Ga0.5In0.5As
Forbidden gap: 0.72 eV

GaPt
Forbidden gap: 0 eV